Reported measurements

Experiments find that Cd (film, hexagonal, graphically extrapolated to 293 K; 1936 data, probably old angstrom (kX) scale, 293 K) has a unit cell of c = 5.608 Å.
Experiment gives RbMnCl3 (P63/mmc, powder, hexagonal, hexagonal BaTiO3 type) a unit cell of a = 7.165 Å.
Experiments find that Ni54.3Mn25.4Ga20.3 (polycrystal, tetragonal non-modulated martensite, cubic-derived axes, c/a above 1, 298 K) has a unit cell of a = 5.392 Å, c = 6.701 Å.
Experiment gives Ni50.0Mn29.0Ga21.0 (14M martensite) a unit cell of a = 6.19 Å, b = 5.79 Å, c = 5.47 Å.
Experiments find that Cu2BaGeSe4 (trigonal) has a unit cell of c = 16.266 Å.
Experiments find that Lu (hex) has a unit cell of a = 3.51 Å.
Experiments find that ErFe2Si2 (I4/mmm, ThCr2Si2 type) has a unit cell of a = 3.889 Å, c = 9.899 Å.
Experiment gives Fe0.99Co2.01O4 (Fd-3m, spinel) a unit cell of a = 8.254 Å.
Experiment gives MnSb2O4 (P42/mbc, Pb3O4 type) a unit cell of c = 6 Å.
Experiment gives Zn(OH)2 (α, CdI2 type, hexagonal layer structure, variable c) a unit cell of a = 3.11 Å.
Experiment gives Bi2Mo2O9 (β, orthorhombic cell) a unit cell of a = 10.79 Å, b = 11.89 Å, c = 11.86 Å.
Experiments find that NaPrSe2 (R-3m, α-NaFeO2 type, hexagonal axes) has a unit cell of a = 4.268 Å, c = 20.78 Å.